- Ge (microwave frequencies): static permittivity (measured) 16
- CuCl (cubic, unclamped): static permittivity (measured) 8.5
- ZnO (P63mc, zincite, microwave or radio frequency, along c): static permittivity (measured) 11
- BeO (ceramic): static permittivity (measured) 6.8
- SrBi2Nb2O9 (ceramic, orthorhombic, approximate, 298 K): static permittivity (measured) 190
- TlCl (Pm-3m, CsCl type): static permittivity (measured) 31.9
- SiO2 (quartz, in the basal plane): static permittivity (measured) 4.7
- C (Fd-3m, diamond): static permittivity (measured) 5.67
- KBr (Fm-3m, NaCl type): static permittivity (measured) 4.9
- K4Fe(CN)6(H2O)3 (small alternating voltage, along b, 218.5 K): static permittivity (measured) 6
- ZnTiO3 (ceramic, microwave frequency, sol-gel, sintered at 930 C): static permittivity (measured) 19
- CdS (P63mc, wurtzite, constant strain, in the basal plane): static permittivity (measured) 8
- Be3Al2Si6O18 (beryl, along c): static permittivity (measured) 6.05
- Ba5.25Nd8.5Ti18O54 (ceramic, microwave frequency): static permittivity (measured) 94
- Ba2Ti9O20 (ceramic, hot-pressed, approximate, microwave): static permittivity (measured) 40.6
- La(Zn0.5Ti0.5)O3 (ceramic, at microwave frequency, sol-gel derived): static permittivity (measured) 30
- Ca3TaAl3Si2O14 (P321, langasite type, along a, 298 K): static permittivity (measured) 13
- Al2O3 (R-3c, ceramic, α (corundum), 99.9% pure, at 1 MHz, 298 K): static permittivity (measured) 9.8
- Bi2(Zn0.3333Ta0.6667)2O7 (ceramic, microwave frequency, approximate): static permittivity (measured) 60
- Ge (approximate value): static permittivity (measured) 16
- Ca0.7Nd0.3Ti0.7Al0.3O3 (ceramic, perovskite, at microwave frequency): static permittivity (measured) 44
- Pb0.72La0.28Ti0.93O3 (film, epitaxial sputtered film, nominal composition, 298 K): static permittivity (measured) 2000
- Ba2NaNb5O15 (constant stress, along b): static permittivity (measured) 228
- Ba0.7Sr0.3TiO3 (ceramic, at 1 kHz, 91-98% dense, 298 K): static permittivity (measured) 1868
- AlPO4 (clamped (constant strain), along c): static permittivity (measured) 4.48
- Pb(Zn0.3333Nb0.6667)0.92Ti0.08O3 (perovskite, along [111]): static permittivity (measured) 2150
- La3Ga5SiO14 (Ca3Ga2Ge4O14 type, along c): static permittivity (measured) 50.7
- LiNbO3 (clamped, in the basal plane): static permittivity (measured) 42
- CdSe: static permittivity (measured) 10.1
- LiNbO3 (clamped, along c): static permittivity (measured) 23.7
- Ba3Co0.7Zn0.3Nb2O9 (ceramic, complex perovskite, microwave, about 6.5 GHz): static permittivity (measured) 33.5
- MgWO4 (at 5 to 500 kHz, along a, 298 K): static permittivity (measured) 18